Reported measurements

PbBa0.7Sr1.3EuCeCu3O10.43 (polycrystal, Pb2222, tetragonal, annealed in O2) | measured | unit cell a = 3.859 Å, c = 16.56 Å
NaAlSi2O6(H2O) (Ia-3d, analcime) | measured | unit cell a = 13.72 Å
Ni2PSn (T5, Ni2PSn type) | measured | unit cell b = 3.604 Å
NiUO4 (β) | measured | unit cell a = 6.472 Å, b = 6.87 Å, c = 6.472 Å
Ca(OH)2 (P-3m1, Cd(OH)2 type, 293 K) | measured | unit cell a = 3.592 Å, c = 4.906 Å
Ca3Cr2(SiO4)3 (Ia-3d, garnet) | measured | unit cell a = 12.02 Å
ZrSiSe (tetragonal) | measured | unit cell c = 8.365 Å
ThO2 (cubic) | measured | unit cell a = 5.6 Å
Al68.5Pd20Ru11.5 (1/0 cubic approximant, doubled cubic cell) | measured | unit cell a = 15.5 Å
Ga5Pd13 (orthorhombic) | measured | unit cell a = 23.586 Å, b = 5.343 Å, c = 4.059 Å
SrAl4 (I4/mmm, BaAl4 type) | measured | unit cell a = 4.462 Å
TbCo2B2 (I4/mmm, ThCr2Si2 type) | measured | unit cell a = 3.567 Å, c = 9.489 Å
SrFe12O19 (M-type hexagonal ferrite, 298 K) | measured | unit cell a = 5.89 Å, c = 23.04 Å
HfTe1.94 (P-3m1, CdI2 type, disordered) | measured | unit cell a = 3.949 Å, c = 6.651 Å
MgLu2S4 (Fd-3m, spinel) | measured | unit cell a = 10.95 Å
Cd2.5Mo15Se19 (hexagonal) | measured | unit cell a = 9.97 Å, c = 56.7 Å
Ce0.78Cu0.64(Cu0.68In0.32)12 (Fm-3c, powder, NaZn13 type) | measured | unit cell a = 12.482 Å
BiVO4 (pucherite, Pnca setting) | measured | unit cell a = 5.328 Å, b = 5.052 Å, c = 12.003 Å
Fe0.5Mg0.5Ti2O5 (armalcolite (pseudobrookite type), Bbmm setting, quenched from 1200 C, 297 K) | measured | unit cell a = 9.776 Å, b = 10.021 Å, c = 3.75 Å
Mg7Si8O22(OH)2 (anthophyllite, orthorhombic) | measured | unit cell a = 18.61 Å, b = 18.01 Å, c = 5.24 Å
BrF3 (solid, 148 K) | measured | unit cell a = 6.61 Å, b = 7.351 Å, c = 5.34 Å
BaAgP3O9(H2O)4 | measured | unit cell a = 21.35 Å, b = 7.163 Å, c = 18.35 Å
Ca4MgAl4(PO4)6(OH)4(H2O)12 (montgomeryite) | measured | unit cell a = 10.023 Å, b = 24.121 Å, c = 6.243 Å
Pb5(AsO4)3Cl (mimetite, monoclinic) | measured | unit cell a = 10.24 Å, b = 20.48 Å, c = 7.45 Å
Mn1.67Ti1.33O4 (Fd-3m, spinel) | measured | unit cell a = 8.665 Å
ThTaN3 (Pm-3m, cubic perovskite) | measured | unit cell a = 4.021 Å
Zr0.4Hf0.6SiO4 (I41/amd, zircon) | measured | unit cell a = 6.585 Å, c = 5.974 Å
KTiOAsO4 | measured | unit cell c = 10.789 Å
NiMgBi (cubic fluorite-like) | measured | unit cell a = 6.166 Å
Ba0.9CoO2.60 (P63/mmc, 12H) | measured | unit cell a = 5.661 Å, c = 28.463 Å
LiFePO4 (triphylite) | measured | unit cell a = 4.69 Å, b = 10.286 Å, c = 5.987 Å
SmS (Fm-3m, NaCl type, 298 K) | measured | unit cell a = 5.972 Å